According to lab measurements, TiO2 (film, 2p3/2, surface carrying Pt deposit (Pt/Ti 0.04), reduced in Ar at 550 C, for Ti) has a core-level binding energy of 458.8 eV.

According to lab measurements, InCl3 (3d3/2, for In) has a core-level binding energy of 453.2 eV.

According to lab measurements, Cs (5p1/2, for Cs) has a core-level binding energy of 14.2 eV.

According to lab measurements, LiFe(WO4)2 (powder, 2p3/2, for Fe) has a core-level binding energy of 711.94 eV.

According to lab measurements, CsF (4d3/2, for Cs) has a core-level binding energy of 78.3 eV.

According to lab measurements, Co (2p1/2, relative to Fermi level, for Co) has a core-level binding energy of 793.3 eV.

In the laboratory, Fe3O4 (film, magnetite, O 1s, lattice oxygen, laser-formed oxide layer on steel with hematite traces, for O) shows a core-level binding energy of 530.3 eV.

In the laboratory, Ca (3p3/2, for Ca) shows a core-level binding energy of 25.1 eV.

In the laboratory, CsPbBr3 (film, 4f7/2, for Pb) shows a core-level binding energy of 138.4 eV.

In the laboratory, ZnTe (film, Zn 2p3/2, relative to valence band maximum, for Zn) shows a core-level binding energy of 1021.1 eV.

According to lab measurements, KNiF3 (2p3/2, for Ni) has a core-level binding energy of 859 eV.

According to lab measurements, CaZrO3 (3s, C1s at 285.0 eV, for Ca) has a core-level binding energy of 43.6 eV.

According to lab measurements, Mg3V2O8 (powder, V 2p3/2, V5+ component, for V) has a core-level binding energy of 517 eV.

According to lab measurements, U3O8 (4f5/2, U4+ component from peak fit, for U) has a core-level binding energy of 392.5 eV.

In the laboratory, BiOBr (powder, 3d3/2, nanosheet powder, for Br, 298 K) shows a core-level binding energy of 69.44 eV.

According to lab measurements, Lu (4p1/2, for Lu) has a core-level binding energy of 410 eV.

In the laboratory, SiO2 (2p, for Si) shows a core-level binding energy of 103.4 eV.

According to lab measurements, ZrC (film, 1s, ZrC component in Zr-C coating with 53 at.% C, for C, 298 K) has a core-level binding energy of 282.1 eV.

In the laboratory, Y2O3 (film, O 1s, for O) shows a core-level binding energy of 529.5 eV.

According to lab measurements, Na2PtCl4 (4d5/2, referenced to C 1s = 284.6 eV, for Pt) has a core-level binding energy of 316.7 eV.

In the laboratory, Cs (4d5/2, for Cs) shows a core-level binding energy of 77 eV.

According to lab measurements, SiC (P63mc, film, 1e+16 carriers per cm³, 6H, C 1s, at interface under thin Au film, n-type, referenced to Au 4f7/2 at 84.0 eV, for C) has a core-level binding energy of 282.76 eV.

In the laboratory, Cu2ZnSnS4 (film, 2p3/2, SILAR film, for Cu) shows a core-level binding energy of 932.02 eV.

In the laboratory, Se (film, Se 3d3/2, Se deposited on Pt(111), for Se) shows a core-level binding energy of 55.68 eV.

According to lab measurements, Mo (3d5/2, ion etched, for Mo) has a core-level binding energy of 227.5 eV.

In the laboratory, WO3 (1s, referenced to C 1s at 285.0 eV, for O) shows a core-level binding energy of 530.8 eV.

In the laboratory, Mo (L2 edge (2p1/2), for Mo) shows a core-level binding energy of 2625.1 eV.

According to lab measurements, Al (film, 2p, metallic Al in vacuum-annealed Al/ZnO film, for Al) has a core-level binding energy of 72.9 eV.

According to lab measurements, Ru ((0001) face, 3d5/2, bulk component, for Ru) has a core-level binding energy of 280.1 eV.

In the laboratory, LaFe0.65Co0.35O3 (perovskite, 2p3/2, for Co, 298 K) shows a core-level binding energy of 779.8 eV.

In the laboratory, FeS1.1 (Fe 2p3/2, lower of two peaks, C 1s = 285 eV reference, for Fe) shows a core-level binding energy of 708.2 eV.

In the laboratory, Yb2O3 (film, 4d multiplet, 2nd of 5 peaks, surface oxide on Yb metal, for Yb) shows a core-level binding energy of 190.3 eV.